| composition | bulk modulus [GPa], lab-measured |
|---|---|
| FeO (cubic wustite, isothermal, nonstoichiometric Fe_xO with x = 0.90-0.98, fitted with pressure derivative 3.5, 298 K) | 149 |